According to lab measurements, Cu (elastic) has a Debye temperature of 332 K. According to lab measurements, TiNi2Al (Fm-3m, Heusler) has a Debye temperature of 411 K.